{"formula": "MgO (magnesia)", "source": "measured", "Poisson's ratio": 0.19}
{"formula": "Ti (α, close-packed hexagonal)", "source": "measured", "Poisson's ratio": 0.345}
{"formula": "C (Fd-3m, diamond, average over directions)", "source": "measured", "Poisson's ratio": 0.0691}
{"formula": "Pt (cubic, 298 K)", "source": "measured", "Poisson's ratio": 0.3961}
{"formula": "Li (Im-3m, β (bcc, A2))", "source": "measured", "Poisson's ratio": 0.359}
{"formula": "Y3Fe5O12 (garnet, Hill average of single-crystal stiffnesses, 296 K)", "source": "measured", "Poisson's ratio": 0.292}
{"formula": "KCl0.618Br0.382 (Fm-3m, rock salt, Hill average from single-crystal constants, 298 K)", "source": "measured", "Poisson's ratio": 0.28}
{"formula": "Mg (P63/mmc, A3, 298 K)", "source": "measured", "Poisson's ratio": 0.291}
{"formula": "Al2O3 (ceramic, typical value)", "source": "measured", "Poisson's ratio": 0.22}
{"formula": "Pt (fcc)", "source": "measured", "Poisson's ratio": 0.38}
{"formula": "Ti3SiC2", "source": "measured", "Poisson's ratio": 0.18}
{"formula": "Sc (P63/mmc, close-packed hexagonal)", "source": "measured", "Poisson's ratio": 0.269}
{"formula": "NaBr (Fm-3m, rock salt, Hill average of single-crystal constants, 295 K)", "source": "measured", "Poisson's ratio": 0.264}
{"formula": "Cd (P63/mmc, hcp)", "source": "measured", "Poisson's ratio": 0.29}
{"formula": "Tb (derived from other measured elastic data)", "source": "measured", "Poisson's ratio": 0.261}
{"formula": "ThO2 (density 9700 kg/m3, 303 K)", "source": "measured", "Poisson's ratio": 0.28}
{"formula": "Zn (polycrystal, rolled, 298 K)", "source": "measured", "Poisson's ratio": 0.27}
{"formula": "Al2O3", "source": "measured", "Poisson's ratio": 0.23}
{"formula": "MgAl2O4 (Fd-3m, spinel)", "source": "measured", "Poisson's ratio": 0.285}
{"formula": "SiO2 (quartz, -S13/S11, stress along a, contraction along c, along a, 298 K)", "source": "measured", "Poisson's ratio": 0.1}
{"formula": "Zn (polycrystal, 298 K)", "source": "measured", "Poisson's ratio": 0.24}
{"formula": "MgO (Fm-3m, periclase)", "source": "measured", "Poisson's ratio": 0.19}
{"formula": "LaFe4Sb12 (Im-3, skutterudite, 99% dense, 298 K)", "source": "measured", "Poisson's ratio": 0.23}
{"formula": "Ni (Fm-3m, fcc, 298 K)", "source": "measured", "Poisson's ratio": 0.31}
{"formula": "Ti2AlC", "source": "measured", "Poisson's ratio": 0.2}
{"formula": "Al23O27N5 (ceramic, γ-AlON, cubic spinel structure)", "source": "measured", "Poisson's ratio": 0.24}
{"formula": "Pd77.5Cu6Si16.5 (amorphous, 298 K)", "source": "measured", "Poisson's ratio": 0.41}
{"formula": "Nb (Im-3m, bcc, 298 K)", "source": "measured", "Poisson's ratio": 0.397}
{"formula": "Co (hcp)", "source": "measured", "Poisson's ratio": 0.31}
{"formula": "Ba8Cu5Si18Ge23 (298 K)", "source": "measured", "Poisson's ratio": 0.22}
{"formula": "Al6Si2O13 (ceramic, mullite, 96.5% dense, 298 K)", "source": "measured", "Poisson's ratio": 0.269}
{"formula": "Si (approximate)", "source": "measured", "Poisson's ratio": 0.23}